Experimental results

As measured, NiO (for Ni, 973 to 1673 K) is found to have an activation energy of diffusion of 234.5 kJ/mol.

As measured, NaCl (for Zn, 810 to 1000 K) is found to have an activation energy of diffusion of 94.5 kJ/mol.

As measured, CoO (rock-salt, slightly Co-deficient, oxygen partial pressure 0.2 bar, for O) is found to have an activation energy of diffusion of 398 kJ/mol.

As measured, LiNbO3 (through Z-cut face, for Er, along c, 1273 to 1373 K) is found to have an activation energy of diffusion of 210 kJ/mol.

As measured, WC0.98 (for W, 2403 to 2573 K) is found to have an activation energy of diffusion of 579 kJ/mol.

As measured, SiO2 (amorphous, molecular oxygen diffusing, for O2) is found to have an activation energy of diffusion of 111.9 kJ/mol.

As measured, Cu (fcc, for Fe) is found to have an activation energy of diffusion of 216.52 kJ/mol.

As measured, SiO2 (amorphous, for Si, 1373 to 1673 K) is found to have an activation energy of diffusion of 579 kJ/mol.

As measured, FeTiO3 (ilmenite, implanted gas, for Ne, 1273 K) is found to have an activation energy of diffusion of 63 kJ/mol.

Zn (for Ga, in the basal plane, 513 to 676 K) was studied experimentally, and its activation energy of diffusion equals 75.9 kJ/mol.

Fe0.8V0.2 (α, chemical diffusion, for V, 1223 to 1523 K) was studied experimentally, and its activation energy of diffusion equals 221.2 kJ/mol.

As measured, Au0.97Al0.03 (polycrystal, for Al, 550 to 1150 K) is found to have an activation energy of diffusion of 123.5 kJ/mol.

Co (for C) was studied experimentally, and its activation energy of diffusion equals 144.7 kJ/mol.

As measured, Te (for Sb, along c, 551 to 647 K) is found to have an activation energy of diffusion of 147 kJ/mol.

KCl (for K, 873 to 1003 K) was studied experimentally, and its activation energy of diffusion equals 207.2 kJ/mol.

TiO2 (P42/mnm, rutile, 3He, implanted, for He, along c) was studied experimentally, and its activation energy of diffusion equals 120 kJ/mol.

Sb (rhombohedral, self-diffusion, for Sb, in the basal plane) was studied experimentally, and its activation energy of diffusion equals 149 kJ/mol.

As measured, Nb2O5 (for Nb, 773 to 1173 K) is found to have an activation energy of diffusion of 118.1 kJ/mol.

Pu0.2Zr0.8 (εβ, intrinsic diffusion in concentration gradient, for Pu, 1023 to 1173 K) was studied experimentally, and its activation energy of diffusion equals 184.2 kJ/mol.

As measured, Zr (Im-3m, polycrystal, β, for Cr, 1187 to 1513 K) is found to have an activation energy of diffusion of 142.3 kJ/mol.

As measured, Ti (polycrystal, for Ti, 1223 to 1784 K) is found to have an activation energy of diffusion of 131 kJ/mol.

As measured, Ag (for Kr, 773 to 1073 K) is found to have an activation energy of diffusion of 146.5 kJ/mol.

As measured, Fe (Fm-3m, γ, interstitial mechanism, for H) is found to have an activation energy of diffusion of 43.2 kJ/mol.

U (γ, for Cu, 1050 to 1350 K) was studied experimentally, and its activation energy of diffusion equals 101 kJ/mol.

Ca5(PO4)3Cl (chlorapatite, 3He, natural meteoritic sample, proton-bombarded, for He) was studied experimentally, and its activation energy of diffusion equals 109 kJ/mol.

Cu0.72Zn0.28 (α, chemical interdiffusion coefficient, for Zn, 973 to 1183 K) was studied experimentally, and its activation energy of diffusion equals 172.9 kJ/mol.

Th (Fm-3m, α (fcc), for N) was studied experimentally, and its activation energy of diffusion equals 94 kJ/mol.

As measured, Zr (P63/mmc, alpha, for C) is found to have an activation energy of diffusion of 152 kJ/mol.

As measured, Co0.7Ni0.3 (polycrystal, paramagnetic region, for Ni, 1323 to 1523 K) is found to have an activation energy of diffusion of 271.3 kJ/mol.

As measured, Pd (Fm-3m, fcc, for H) is found to have an activation energy of diffusion of 24 kJ/mol.

Fe0.9Mn0.1 (chemical interdiffusion coefficient, for Mn, 1123 to 1573 K) was studied experimentally, and its activation energy of diffusion equals 263.8 kJ/mol.

As measured, Fe0.882V0.118 (polycrystal, 10.9 wt% V, for V, 1255 to 1511 K) is found to have an activation energy of diffusion of 234 kJ/mol.